Values from experiment

## Pb2P2Se6 (monoclinic)
Experimental results
density: 6.1 g/cm³

## UO2(IO3)2(H2O) (α, 291 K)
Experimental results
density: 5.2 g/cm³

## CaPd(CN)4(H2O)5 (orthorhombic)
Experimental results
density: 2 g/cm³

## Ca2GeO4 (γ, olivine type)
Experimental results
density: 3.5 g/cm³

## NaI (277 K)
Experimental results
density: 3.7 g/cm³

## InNdSe3 (hexagonal, directly measured density, not X-ray)
Experimental results
density: 6 g/cm³

## MgSiF6(H2O)6 (trigonal, specific gravity, 290.6 K)
Experimental results
density: 1.8 g/cm³

## Ta (Im-3m, bcc (A2))
Experimental results
density: 17 g/cm³

## Na0.1K0.9Cl (X-ray density from lattice constant)
Experimental results
density: 2 g/cm³

## TlF3 (Pnma, orthorhombic)
Experimental results
density: 8.7 g/cm³

## RbI (cubic, 300 K)
Experimental results
density: 3.6 g/cm³

## CsCl (Pm-3m, CsCl type)
Experimental results
density: 4 g/cm³

## TaI5 (299 K)
Experimental results
density: 5.8 g/cm³

## Na4SiO4 (hexagonal)
Experimental results
density: 2.5 g/cm³

## MnAl(PO3OH)2(OH)(H2O)6 (sinkankasite, triclinic)
Experimental results
density: 2.3 g/cm³

## CaCr2O4 (Pnma, β)
Experimental results
density: 4.9 g/cm³

## Th (α, fcc, 298 K)
Experimental results
density: 12 g/cm³

## Hg2(NO3)2(H2O)2 (monoclinic, 277 K)
Experimental results
density: 4.8 g/cm³

## CuCl2 (293 to 298 K)
Experimental results
density: 3.4 g/cm³

## Be3Al2Si6O18 (beryl, specific gravity)
Experimental results
density: 2.7 g/cm³

## B4C (nominal composition, boron carbide)
Experimental results
density: 2.5 g/cm³

## Cu0.92Ti2S4 (Fd-3m, spinel, directly measured density)
Experimental results
density: 3.8 g/cm³

## Mg(NH3)6Cl2 (Fm-3m)
Experimental results
density: 1.2 g/cm³

## KNaHAsO4(H2O)7
Experimental results
density: 1.9 g/cm³